Experimental results

In the laboratory, Lu3Al5O12 (Ia-3d, garnet) shows a density of 6.7 g/cm³.

In the laboratory, LiCl(H2O) (tetragonal) shows a density of 1.8 g/cm³.